{"formula": "MoN (Fm-3m, film, B1, highest among films with a = 4.24-4.25 A)", "source": "experimental", "superconducting temperature [K]": 12.8}
{"formula": "Bi2Sr2Ca2Cu3O10 (film, 2223, cosputtered, annealed 885 C 1 h, oxygen-deficient)", "source": "experimental", "superconducting temperature [K]": 95}
{"formula": "Tl2Ba2Ca2Cu3O10", "source": "experimental", "superconducting temperature [K]": 126}
{"formula": "YBaSrCu3O7 (ceramic, orthorhombic distorted perovskite, onset; oxygen content 7-y, y not determined; sintered in O2)", "source": "experimental", "superconducting temperature [K]": 89}
{"formula": "FeSe (tetragonal)", "source": "experimental", "superconducting temperature [K]": 8}
{"formula": "DyFeAsO0.83H0.17 (P4/nmm, ZrCuSiAs type)", "source": "experimental", "superconducting temperature [K]": 52}
{"formula": "HgBa2Ca4Cu5O12 (underdoped, outer CuO2 layers)", "source": "experimental", "superconducting temperature [K]": 72}
{"formula": "PdTh2 (C16)", "source": "experimental", "superconducting temperature [K]": 0.85}
{"formula": "YBa2Cu3O6.95 (grown in BaZrO3 crucible)", "source": "experimental", "superconducting temperature [K]": 93.4}
{"formula": "YRu4B4 (tI72 (LuRu4B4 type))", "source": "experimental", "superconducting temperature [K]": 1.4}
{"formula": "Hg0.8Tl0.2Ba2Ca2Cu3O8.33", "source": "experimental", "superconducting temperature [K]": 139}
{"formula": "NbN (bulk, highest value)", "source": "experimental", "superconducting temperature [K]": 15}
{"formula": "Ta10Mo22Cr13Re35Ru20 (tetragonal)", "source": "experimental", "superconducting temperature [K]": 3.98}
{"formula": "LaSi2 (tetragonal)", "source": "experimental", "superconducting temperature [K]": 2.3}
{"formula": "Mo0.42Re0.58 (P42/mnm, D8b)", "source": "experimental", "superconducting temperature [K]": 6.35}
{"formula": "Nb3Si (Pm-3n, A15)", "source": "experimental", "superconducting temperature [K]": 17}